Reported measurements

compound & method & refractive index \\
\hline
SrTiO3 (at 1360 nm) & experiment & 2.3 \\
CaTiSiO5 (at 589 nm, sphene, anisotropic crystal) & experiment & 1.9 \\
C (Fd-3m, at 10000 nm, diamond) & experiment & 2.4 \\
Zn(NH3)2Cl2 (at 589 nm, middle principal value) & experiment & 1.6 \\
Mg3B7O13Cl (at 589 nm, β-boracite, cubic, phase stable above 265 C) & experiment & 1.7 \\
Ca3Cr2(SiO4)3 (Ia-3d, at 589 nm, uvarovite, natural gem mineral) & experiment & 1.8 \\
Li2B4O7 (at 1100 nm, along c, 293 K) & experiment & 1.5 \\
Y2O3 (at 589 nm, 6-coordinated Y, mean over crystal directions if anisotropic) & experiment & 1.9 \\
Ba2NaNb5O15 (at 532 nm, greatest principal value, 293 K) & experiment & 2.4 \\
ZnS (at 488 nm, cubic, 298 K) & experiment & 2.4 \\
TiO2 (P42/mnm, rutile, pigment) & experiment & 2.7 \\
BeBaF4 (at 589 nm, middle principal value) & experiment & 1.5 \\
VOSO4(H2O)5 (P21/c, at 589 nm, minasragrite, greatest principal value) & experiment & 1.5 \\
Mg3B2O6 (at 589 nm, kotoite, middle principal value) & experiment & 1.7 \\
K2CrO4 (at 589 nm, orthorhombic, middle principal value) & experiment & 1.7 \\
TiO2 (film, at 633 nm) & experiment & 2.4 \\